- RhAs (Pnma, at 420 nm, cherepanovite, R1, lower of two polarisation values): reflectance (measured) 39.2 %
- Au (at 589 nm, gold, native gold mineral): reflectance (measured) 83.4 %
- FeAs2 (Pnnm, at 700 nm, loellingite, R1, polarised, natural mineral): reflectance (measured) 52.6 %
- TiO2 (P42/mnm, at 470 nm, rutile): reflectance (measured) 21.6 %